| composition | formation enthalpy [kJ/mol], lab-measured |
|---|---|
| Cu0.61Zn0.39 (α, 298 K) | -9.4 |
| Ta2C (hexagonal, 298 K) | -203 |